Reported measurements

Researchers measured (NH4)2PdCl6 (Fm-3m, K2PtCl6 type) and found that its unit cell is a = 9.822 Å.
Researchers measured HgIn2S4 (Fd-3m, spinel) and found that its unit cell is a = 10.812 Å.
Researchers measured Fe3Si (Fm-3m, BiF3 type) and found that its unit cell is a = 5.655 Å.
When Cr2O3 (R-3c, corundum) is measured, the unit cell is a = 4.957 Å, c = 13.584 Å.
When GeSe2 (GeSe2(h), GeS2(h) type) is measured, the unit cell is a = 7.037 Å.
When Li0.0625V2O5 is measured, the unit cell is a = 11.512 Å, b = 3.57 Å.
When Fe0.04V0.96H0.18 (bcc) is measured, the unit cell is a = 3.02 Å.
Researchers measured Ni10P3Sn5 (Ni10P3Sn5 type, triclinic, annealed at 700 °C, in Ni-P-Sn multiphase sample) and found that its unit cell is b = 8.429 Å.